Experimental results

Task: give the experimental result for TiO2 (film, at 600 nm, substrate at 350 C).
Answer: refractive index 2.48

Task: give the experimental result for Y3Ga5O12 (Ia-3d).
Answer: refractive index 1.93

Q: What refractive index has been measured for Na2HAsO4(H2O)12 (at 589 nm, monoclinic, greatest principal value)?
A: 1.451.

Task: give the experimental result for BiB3O6 (C2, at 1064 nm, middle principal value, 298 K).
Answer: refractive index 1.784

Q: What refractive index has been measured for MgSiO3 (at 589 nm, enstatite, least principal value)?
A: 1.651.

Q: What refractive index has been measured for CaSO4(H2O)2 (at 589 nm, gypsum, mean refractive index of birefringent crystal)?
A: 1.52.

Q: What refractive index has been measured for Na2S2O6(H2O)2 (Pnma, at 589 nm, middle principal value)?
A: 1.4953.

Task: give the experimental result for CaY(CO3)2F (at 589 nm, synchysite-(Y), along c).
Answer: refractive index 1.748